Laboratory data

| composition | band gap [eV], experimental |
|---|---|
| TmTe (4f-5d gap) | 0.3 |
| CuInS2 (chalcopyrite, direct) | 1.5 |
| C (Fd-3m, diamond, approximate value, 298 K) | 5.3 |
| CuAlSe2 (chalcopyrite, direct, 110 K) | 2.65 |
| InN (P63mc, film, 7.5e+18 carriers per cm³, wurtzite, n-type, carrier-renormalized gap, Burstein-Moss shift removed by line-shape analysis, spectroscopic ellipsometry, 298 K) | 0.57 |
| Hg0.7Cd0.3Te (direct, low temperature) | 0.25 |
| GaP (F-43m, zincblende, indirect, 300 K) | 2.26 |
| AlN (hexagonal, direct, extrapolated to 0 K, 0 K) | 6.25 |
| BaO (Fm-3m, NaCl structure, direct, at X, 2 K) | 3.98 |
| SiO1.75N0.1667 (silicon oxynitride, 5.7% nitrogen) | 8.3 |
| InSe (298 K) | 1.17 |
| GaP (approximate value) | 2.3 |
| Te (linear extrapolation to 0 K, approximate, 0 K) | 0.36 |
| RbGaSnS4 (β, monoclinic) | 2.96 |
| Cu3AsSe4 (from electrical measurements, electrical measurements) | 0.76 |
| KCl (Fm-3m) | 8.7 |